According to lab measurements, Na8Ge4Se10 (monoclinic, X-ray density) has a density of 3.8 g/cm³.